Experimental results

compound	valence band width (measured) [eV]
NaI (full width at half maximum)	3.3
Cs (occupied conduction band, band bottom to Fermi level, 100 K)	1.4
NaCl (Fm-3m, NaCl structure)	3
Cu (s,p band bottom at zone centre below Fermi level, average of several experiments)	8.6
K (occupied s band)	1.4
CsI (full width at half maximum)	2.3
Ar (solid, 4.2 K)	1.7
Bi2CaSr2Cu2O8	4.6
GaP	12
Cs11O3Rb7 (occupied conduction band, band bottom to Fermi level, 100 K)	1.2
SnO2 (full valence band width at half height)	7.7
Ag	8.9